Measured properties

## W (along [001])
Experimental results
Young's modulus: 385 GPa

## B4C (ceramic, hot-pressed)
Experimental results
Young's modulus: 456 GPa